{"formula": "MgF2 (bulk value)", "source": "measured", "static permittivity": 5}
{"formula": "NH4H2PO4 (along c)", "source": "measured", "static permittivity": 15.3}
{"formula": "RbF (Fm-3m, rock-salt)", "source": "measured", "static permittivity": 6.2}
{"formula": "HgTe", "source": "measured", "static permittivity": 20.1}